La10Si5.5Al0.5O26.75 (P63/m, ceramic, apatite, 90.5% dense, for O) by measurement -> activation energy of ionic conduction 56 kJ/mol
Li10GeP2S12 (Li10GeP2S12 type, for Li) by measurement -> activation energy of ionic conduction 26 kJ/mol